Laboratory data

[experimental] C3N4 (graphitic, N 1s, sp2 nitrogen in C=N-C, for N): core-level binding energy = 398.55 eV
[experimental] PbZr0.52Ti0.48O3 (film, 2p3/2, sputtered film surface, nominal target composition, for Ti): core-level binding energy = 458.4 eV
[experimental] FePO4 (Fe 3p, C 1s reference 285 eV, for Fe): core-level binding energy = 57.4 eV
[experimental] BaCO3 (powder, 1s, for O): core-level binding energy = 531.8 eV
[experimental] B2O3 (O 1s, for O): core-level binding energy = 533.2 eV
[experimental] SmFeO3 (powder, orthorhombic perovskite, 2p3/2, for Fe): core-level binding energy = 709.9 eV
[experimental] V2O5 (2p3/2, bulk sample, for V): core-level binding energy = 517 eV
[experimental] CrF3 (β, Cr 2p3/2, C 1s reference at 284.8 eV, for Cr): core-level binding energy = 579.8 eV